Laboratory data

When Pt (protium, absence of trapping, for H) is measured, the activation energy of diffusion is 24.7 kJ/mol.

When Ni (Fm-3m, fcc, for Ni) is measured, the activation energy of diffusion is 279.7 kJ/mol.

When V (bcc, normal lattice diffusion, lower-temperature branch, for V) is measured, the activation energy of diffusion is 308 kJ/mol.

Researchers measured U (γ, for U, 1073 to 1343 K) and found that its activation energy of diffusion is 119.3 kJ/mol.

When Al2O3 (higher-activation-energy branch, for O) is measured, the activation energy of diffusion is 636 kJ/mol.

When Ti (β, high-temperature term of two-exponential fit, for Ni, 1200 to 1900 K) is measured, the activation energy of diffusion is 252 kJ/mol.

Researchers measured Au (polycrystal, for Al, 773 to 1223 K) and found that its activation energy of diffusion is 143.6 kJ/mol.

When Zr (α, chemical diffusion, for N, 1623 to 2023 K) is measured, the activation energy of diffusion is 238.8 kJ/mol.

Researchers measured Fe0.2471Ni0.7529 (polycrystal, for Fe, 1298 to 1548 K) and found that its activation energy of diffusion is 299.1 kJ/mol.

When Al0.9610Cu0.0186Zn0.0204 (polycrystal, for Zn, 779 to 844 K) is measured, the activation energy of diffusion is 120.2 kJ/mol.

Researchers measured Al2O3 (R-3c, corundum, Y-doped, for O, along c, 1383 to 1903 K) and found that its activation energy of diffusion is 590 kJ/mol.

When Cr0.25Fe0.75 (interdiffusion, for Cr-Fe, 974 to 1124 K) is measured, the activation energy of diffusion is 258.7 kJ/mol.

Researchers measured Al (Fm-3m, fcc, for H) and found that its activation energy of diffusion is 45.6 kJ/mol.

When Fe (Im-3m, ferrite (bcc), from data below 75 C only, for C) is measured, the activation energy of diffusion is 78.1 kJ/mol.

Researchers measured Zr (α, chemical diffusion, for H, 723 to 973 K) and found that its activation energy of diffusion is 39.8 kJ/mol.

When Ni56.6Al43.4 (Pm-3m, B2, for Ni, 1050 to 1500 K) is measured, the activation energy of diffusion is 231 kJ/mol.

Researchers measured Fe (γ, for Be, 1373 to 1623 K) and found that its activation energy of diffusion is 256 kJ/mol.

Researchers measured Ni (polycrystal, for Au) and found that its activation energy of diffusion is 272.1 kJ/mol.

Researchers measured Th (Fm-3m, fcc, for H) and found that its activation energy of diffusion is 40.8 kJ/mol.

When MgO (for Ca, 1173 to 1973 K) is measured, the activation energy of diffusion is 205.2 kJ/mol.

Researchers measured Zr (β, low-energy term of two-exponential fit, for Ce, 1153 to 1873 K) and found that its activation energy of diffusion is 173 kJ/mol.

Researchers measured SiO2 (quartz, effective coefficient, water diffusion with deuterium-hydrogen exchange, for H, 748 to 1273 K) and found that its activation energy of diffusion is 123 kJ/mol.

Researchers measured Ni (for H, 373 to 623 K) and found that its activation energy of diffusion is 40.64 kJ/mol.

When Ag (chemical diffusion, 0-2 at.% Cu, for Cu, 1023 to 1073 K) is measured, the activation energy of diffusion is 183.8 kJ/mol.

Researchers measured Fe (Fm-3m, austenite (fcc), Mn in austenite, for Mn) and found that its activation energy of diffusion is 276 kJ/mol.

Researchers measured Al0.978Mg0.022 (polycrystal, for Al, 603 to 733 K) and found that its activation energy of diffusion is 128.1 kJ/mol.

Researchers measured Ag (for O, 685 to 1135 K) and found that its activation energy of diffusion is 46 kJ/mol.

When Hf (polycrystal, β, for Hf, 2068 to 2268 K) is measured, the activation energy of diffusion is 162 kJ/mol.

Researchers measured Cr2O3 (polycrystal, α, for O, 1373 to 1723 K) and found that its activation energy of diffusion is 422.2 kJ/mol.

Researchers measured Fe3Al (A2/B2, approximate composition, for Mn) and found that its activation energy of diffusion is 240 kJ/mol.

When SiO2 (β quartz, tritium tracer from THO, 2.19E-5 OH/SiO2, for H, along c, 993 to 1123 K) is measured, the activation energy of diffusion is 93.7 kJ/mol.

Researchers measured U (gamma, for H, 1073 to 1243 K) and found that its activation energy of diffusion is 47.7 kJ/mol.